Measured properties

Ti0.318Fe0.242Al0.440 by measurement -> Curie-Weiss temperature -10 K
Al70Pd21Mn9 (quasicrystalline, annealed, fit above 250 K) by measurement -> Curie-Weiss temperature 197.1 K
U2Os3Al9 (Y2Co3Ga9 type, along [010]) by measurement -> Curie-Weiss temperature -19.9 K
Bi5Ti3CrO15 by measurement -> Curie-Weiss temperature -25 K
Gd2Sn2O7 by measurement -> Curie-Weiss temperature -8.6 K
Li0.07Mn0.93Se (Fm-3m, NaCl type) by measurement -> Curie-Weiss temperature -24 K
GeCo2O4 (spinel) by measurement -> Curie-Weiss temperature 81 K
CrI3 (P3112) by measurement -> Curie-Weiss temperature 70 K
(Au0.95Pd0.05)2Mn (polycrystal) by measurement -> Curie-Weiss temperature 362 K
Gd0.20Er0.80NiAl by measurement -> Curie-Weiss temperature 13.5 K
Tb (hexagonal, in the basal plane) by measurement -> Curie-Weiss temperature 239 K
LiMn1.5Fe0.5O4 (spinel, fit above 50 K) by measurement -> Curie-Weiss temperature -31 K
TlCr3Se5 (powder) by measurement -> Curie-Weiss temperature -156 K
Eu3S4 by measurement -> Curie-Weiss temperature 15 K
CsCoCl3 (P63/mmc) by measurement -> Curie-Weiss temperature -100 K
NiFeF5(H2O)7 (fit 10-50 K) by measurement -> Curie-Weiss temperature -4.35 K
Tm (P63/mmc, hcp, along c) by measurement -> Curie-Weiss temperature 41 K
PrP by measurement -> Curie-Weiss temperature 21.5 K
Fe0.05TaSe2 (2H, in the basal plane) by measurement -> Curie-Weiss temperature -3 K
PuRh3 (Pm-3m, polycrystal, AuCu3 type, Curie-Weiss fit with temperature-independent term) by measurement -> Curie-Weiss temperature -63 K
PrScO3 (Pnma, orthorhombic, Pbnm) by measurement -> Curie-Weiss temperature -8 K
TlMnF4(H2O) (C2/c) by measurement -> Curie-Weiss temperature -40 K
ReCl5 (Curie-Weiss fit above about 110 K) by measurement -> Curie-Weiss temperature -266 K
PrBa2Cu3O6.9 (ceramic, orthorhombic, modified Curie-Weiss fit above 40 K) by measurement -> Curie-Weiss temperature -8 K
K2UF6 (fit above 198 K) by measurement -> Curie-Weiss temperature -108 K
HoCuSi (P6/mmm, AlB2 type) by measurement -> Curie-Weiss temperature 30 K
CeAl2 (high-temperature Curie-Weiss fit) by measurement -> Curie-Weiss temperature -32 K
MnTe (hexagonal layer magnetic ion lattice) by measurement -> Curie-Weiss temperature -690 K
NiGa2S4 (approximate, printed as magnitude for antiferromagnet) by measurement -> Curie-Weiss temperature -80 K
NdBi (Fm-3m, NaCl type) by measurement -> Curie-Weiss temperature -1 K
Er (polycrystal) by measurement -> Curie-Weiss temperature 56 K
UIr2Si2 (P4/nmm, CaBe2Ge2 type, along c) by measurement -> Curie-Weiss temperature 1.84 K